[experimental] BaY2S4 (CaFe2O4 type): unit cell = a = 12.16 Å, b = 14.56 Å, c = 4.06 Å
[experimental] Rb2CsC60 (fcc): unit cell = a = 14.431 Å
[experimental] PbZrO3 (orthorhombic perovskite): unit cell = a = 5.882 Å, b = 11.781 Å, c = 8.229 Å
[experimental] NaScMn(SO4)3 (R-3, powder, rhombohedral): unit cell = a = 8.715 Å, c = 22.596 Å
[experimental] NaLa(SO4)2(H2O) (powder, hexagonal): unit cell = a = 6.96 Å
[experimental] Ca4Si2O6(CO3)(OH)2 (fukalite): unit cell = c = 23.42 Å
[experimental] GdCo2Ge2 (I4/mmm, CeAl2Ga2 type): unit cell = a = 3.996 Å, c = 10.096 Å
[experimental] Mo32TiSi67 (I4/mmm, C11b): unit cell = a = 3.205 Å, c = 7.856 Å
[experimental] Ni5P4 (P63mc, Ni5P4 type): unit cell = c = 11.019 Å
[experimental] EuTi0.5Nb0.5O3 (Pm-3m, cubic perovskite): unit cell = a = 3.976 Å
[experimental] Pb6Bi2S9 (heyrovskyite): unit cell = a = 13.712 Å
[experimental] WFe (δ, MoNi type): unit cell = a = 7.76 Å, b = 12.48 Å, c = 7.1 Å